CdS (P63mc, wurtzite, unclamped, in the basal plane) by measurement -> static permittivity 9.35
(K0.5Na0.5)0.97Li0.03(Nb0.9Ta0.1)O3 (ceramic, clamped, along poling axis, along c) by measurement -> static permittivity 890
Ca0.6Li0.14Nd0.18La0.04TiO3 (ceramic, at microwave (GHz) frequency) by measurement -> static permittivity 142
LiTaO3 (R3c, clamped, along a) by measurement -> static permittivity 41
Si (300 K) by measurement -> static permittivity 11.5
BaTiO3 (average low-frequency value, 298 K) by measurement -> static permittivity 1200
CaTiO3 (ceramic, perovskite, microwave, approximate) by measurement -> static permittivity 170
Pb0.99Ca0.006Nb1.98Ti0.01O5.986 (ceramic, orthorhombic tungsten bronze, doped with 0.3 wt% CeO2, poled, free (constant stress), along poling axis, at 1 kHz) by measurement -> static permittivity 248
Bi6Zn2Nb4O21 (C2/c, β, monoclinic zirconolite, at 3 GHz, approximate) by measurement -> static permittivity 73
Mg2SiO4 (forsterite, at 1 MHz, along a, 293 K) by measurement -> static permittivity 6.97
MnWO4 (tensor component 22, 5 to 500 kHz, along x2 axis, 298 K) by measurement -> static permittivity 14.3
Zr0.992Hf0.008TiO4 (ceramic, at 8.5 GHz) by measurement -> static permittivity 45.9